Pd3P is a metallic conductor, and has no band gap.

UFe4P12 is a narrow-gap material. Its band gap is 0.05 eV.